{"formula": "MnS (for Fe, 1253 to 1473 K)", "source": "measured", "diffusion prefactor D0 [cm²/s]": 29}
{"formula": "Hf (β, for N, 2103 to 2383 K)", "source": "measured", "diffusion prefactor D0 [cm²/s]": 0.008}